Measurements on Al2SiO5 (at 589 nm, sillimanite, dark brown crystal, least principal value) yield a refractive index of 1.6549.
By experiment, one obtains for Hg2ClO (C2/c, at 589 nm, terlinguaite, greatest principal value) a refractive index of 2.66.